Measured properties

Task: give the experimental result for LiAlO2 (γ, 773 K).
Answer: thermal conductivity 2.4 W/(m K)

Q: What thermal conductivity has been measured for Tl (273 K)?
A: 50.2 W/(m K).

Task: give the experimental result for Bi0.5Sb1.5Te3 (rhombohedral, along c, 298 K).
Answer: thermal conductivity 0.9 W/(m K)

Q: What thermal conductivity has been measured for Si3N4 (ceramic, insulating substrate material)?
A: 80 W/(m K).

Q: What thermal conductivity has been measured for H2O (ice, rough average value)?
A: 2.18 W/(m K).

Q: What thermal conductivity has been measured for ZrN (293 K)?
A: 19 W/(m K).

Task: give the experimental result for Ti0.95Ta0.05S2 (polycrystal, lattice part, textured polycrystal, in the basal plane, 700 K).
Answer: thermal conductivity 1.05 W/(m K)

Task: give the experimental result for InP (zincblende, 298 K).
Answer: thermal conductivity 68 W/(m K)

Q: What thermal conductivity has been measured for Nb (normal state, RRR = 10, 10 K)?
A: 16.5 W/(m K).

Q: What thermal conductivity has been measured for Al2O3 (ceramic, substrate-grade ceramic)?
A: 20 W/(m K).

Q: What thermal conductivity has been measured for SiC (ceramic, typical recommended value, 773 K)?
A: 55 W/(m K).

Q: What thermal conductivity has been measured for Ba8Ga16Sn30 (I-43m, clathrate type VIII, n-type, 100 K)?
A: 1.1 W/(m K).

Q: What thermal conductivity has been measured for InSb (298 K)?
A: 15.9 W/(m K).

Task: give the experimental result for Cr (77 K).
Answer: thermal conductivity 192 W/(m K)

Task: give the experimental result for Al69.7Ni20.3Co10 (decagonal quasicrystal, along c, 298 K).
Answer: thermal conductivity 22 W/(m K)

Q: What thermal conductivity has been measured for Al2O3 (R-3c, sapphire, 300 K)?
A: 42 W/(m K).

Q: What thermal conductivity has been measured for Ni (1200 K)?
A: 76.2 W/(m K).

Q: What thermal conductivity has been measured for H2O (ice, 269 K)?
A: 2.1 W/(m K).

Task: give the experimental result for Be (833 K).
Answer: thermal conductivity 93.5 W/(m K)

Task: give the experimental result for Ta2Be17 (1755 K).
Answer: thermal conductivity 32.7 W/(m K)

Task: give the experimental result for Al2O3 (ceramic, sintered, density 3689 kg/m3, 1073 K).
Answer: thermal conductivity 7.11 W/(m K)

Q: What thermal conductivity has been measured for Al2O3 (100 K)?
A: 125 W/(m K).

Q: What thermal conductivity has been measured for Cu (oxygen-free copper, RRR about 100, 77 K)?
A: 544 W/(m K).

Q: What thermal conductivity has been measured for TiB2 (373 K)?
A: 92 W/(m K).

Task: give the experimental result for ThO2 (ceramic, 0% porosity, 373 K).
Answer: thermal conductivity 8.37 W/(m K)

Task: give the experimental result for Na (solid at melting point, 371 K).
Answer: thermal conductivity 120 W/(m K)

Q: What thermal conductivity has been measured for Cu0.6Ni0.4 (polycrystal, 373 K)?
A: 25.6 W/(m K).

Q: What thermal conductivity has been measured for KNO3 (polycrystal, pressed at 8000 atm, 273 K)?
A: 2.1 W/(m K).

Q: What thermal conductivity has been measured for Gd3Ga5O12 (Ia-3d, garnet)?
A: 7.4 W/(m K).

Task: give the experimental result for Bi2Se3 (n-type, fibre core, 300 K).
Answer: thermal conductivity 1.25 W/(m K)

Task: give the experimental result for Al2O3 (100% dense, 1273 K).
Answer: thermal conductivity 6.28 W/(m K)

Task: give the experimental result for Cr (standard conditions).
Answer: thermal conductivity 95 W/(m K)